When Na4Mg2(SO4)4(H2O)5 (loeweite) is measured, the density is 2.4 g/cm³.
When BiI3 (printed as specific gravity) is measured, the density is 5.6 g/cm³.
Researchers measured KrF2 (solid) and found that its density is 3.2 g/cm³.
When BeSe (F-43m, zincblende, calculated density) is measured, the density is 4.3 g/cm³.
Researchers measured Mn4Zn3(CO3)2(OH)10 (C2/c, loseyite) and found that its density is 3.3 g/cm³.
Researchers measured Pt0.856Ru0.144 and found that its density is 20 g/cm³.
Researchers measured Pt (face centered cubic, 293 K) and found that its density is 21 g/cm³.
When Mn (Fm-3m, γ, fcc, 1368 K) is measured, the density is 6.3 g/cm³.
When SrMn0.5Re0.5O3 (perovskite, from unit-cell volume) is measured, the density is 6.6 g/cm³.
When Eu2Mo7O24(H2O)8 is measured, the density is 3.6 g/cm³.
When Sr3NbGa3Si2O14 (langasite type, 298 K) is measured, the density is 4.7 g/cm³.
Researchers measured Al2SiO5 (kyanite) and found that its density is 3.6 g/cm³.
Researchers measured ZnTm2S4 (Pnma, olivine type, experimental density) and found that its density is 5.4 g/cm³.
When AlN (point group 6mm) is measured, the density is 3.3 g/cm³.
When Ag2S (α, monoclinic) is measured, the density is 7.2 g/cm³.
When Ni(NH3)6Cl2 (cubic, 298 K) is measured, the density is 1.5 g/cm³.
When Rb4Ge4Se12 (calculated from X-ray cell) is measured, the density is 4.1 g/cm³.
When WC (hexagonal) is measured, the density is 16 g/cm³.
When Ti2GeC (211 MAX phase, theoretical density from lattice parameters) is measured, the density is 5.7 g/cm³.
Researchers measured Fe3(SiO4)2 (P21/c, laihunite, calculated from X-ray cell) and found that its density is 4.1 g/cm³.
Researchers measured LiAlO2 (I41/amd, δ) and found that its density is 3.5 g/cm³.
Researchers measured KBa2I5 (4% Eu-doped) and found that its density is 4.5 g/cm³.
Researchers measured Ag3.57Ba6Sn4.11Se6.47S9.53 (cubic, calculated from X-ray cell) and found that its density is 5 g/cm³.
Researchers measured Ni3(AsO4)2(H2O)8 (annabergite, from specific gravity) and found that its density is 3.1 g/cm³.